Measured properties

Fe3O4 (octahedral Fe2+/Fe3+ site, for Fe, 77 K) | measured | hyperfine field 499 kOe
CaTi0.20Fe0.80O2.60 (tetrahedral site, for Fe, 4.2 K) | measured | hyperfine field 453 kOe